Reported measurements

[experimental] LiNi0.5Mn1.5O4 (powder, ordered spinel, 2p3/2, Mn3+ component, made at 700 C, for Mn): core-level binding energy = 642.1 eV
[experimental] SiO2 (O 1s, quartz substrate under CuCl film, for O): core-level binding energy = 533.3 eV